CsH2AsO4 was studied experimentally, and its density equals 3.53 g/cm³.
Sb2S3 (stibnite, printed as specific gravity of mineral) was studied experimentally, and its density equals 4.6 g/cm³.
CdO (Fm-3m, halite) was studied experimentally, and its density equals 8.27 g/cm³.
As measured, Ba(UO2)2(PO4)2(H2O)8 (P42/n, meta-uranocircite I) is found to have a density of 3.95 g/cm³.
CaCO3 (R-3c, calcite, specific gravity, natural mineral) was studied experimentally, and its density equals 2.7 g/cm³.
As measured, PbTiO3 (tetragonal perovskite) is found to have a density of 7.97 g/cm³.
Al2SiO5 (kyanite) was studied experimentally, and its density equals 3.62 g/cm³.
As measured, Fe0.858Ni0.004S (pyrrhotite, natural crystal, initial density of shock sample) is found to have a density of 4.625 g/cm³.
B (T (tetragonal)) was studied experimentally, and its density equals 2.36 g/cm³.
Fe2SiO4 (Fd-3m, spinel) was studied experimentally, and its density equals 4.85 g/cm³.
Pb9Sb8S21 (semseyite, natural mineral, typical average) was studied experimentally, and its density equals 6.08 g/cm³.
As measured, Pb4SO4(CO3)2(OH)2 (leadhillite, from specific gravity) is found to have a density of 6.54 g/cm³.
As measured, Pd64Ni16P20 (amorphous, 298 K) is found to have a density of 10.1 g/cm³.
FeO(OH) (goethite, specific gravity) was studied experimentally, and its density equals 4.3 g/cm³.
As measured, Ca5Si6O16(OH)2(H2O)5 (clinotobermorite, calculated from X-ray cell) is found to have a density of 2.69 g/cm³.
UBe13 was studied experimentally, and its density equals 4.4 g/cm³.
Mo5Si3 (I4/mcm, D8m) was studied experimentally, and its density equals 8.24 g/cm³.
TiO2 (I41/amd, powder, anatase, white pigment, printed as relative density) was studied experimentally, and its density equals 3.91 g/cm³.
Se (gray, given as specific gravity) was studied experimentally, and its density equals 4.79 g/cm³.
AuCd (P31m, trigonal, X-ray density, 298 K) was studied experimentally, and its density equals 14.02 g/cm³.
W5Si3 (tetragonal, T1) was studied experimentally, and its density equals 14.56 g/cm³.
Na2S2O8 (298 K) was studied experimentally, and its density equals 2.4 g/cm³.
As measured, NiTiGe (Pnma, NiTiSi type, X-ray density, 293 K) is found to have a density of 7.11 g/cm³.
As measured, KMnO4 (orthorhombic, relative density) is found to have a density of 2.703 g/cm³.
As measured, CdAl2Se4 (Fd-3m, spinel, calculated from X-ray cell; phase made at 4.5 GPa and 400 C) is found to have a density of 5.13 g/cm³.
As measured, Co2CuS4 (Fd-3m, carrollite) is found to have a density of 4.8 g/cm³.
As measured, UTi2O6(OH) (orthobrannerite) is found to have a density of 5.46 g/cm³.
V3Si (cubic, theoretical density) was studied experimentally, and its density equals 5.74 g/cm³.
As measured, (NH4)2HAsO4 (298 K) is found to have a density of 1.989 g/cm³.
As measured, Tm2O2S is found to have a density of 8.59 g/cm³.
As measured, UO4(H2O)2 is found to have a density of 4.51 g/cm³.
Ti (α cph) was studied experimentally, and its density equals 4.5 g/cm³.